Laboratory data

Task: give the experimental result for Ni (at 2000 nm, polished, near-normal incidence).
Answer: reflectance 84.4 %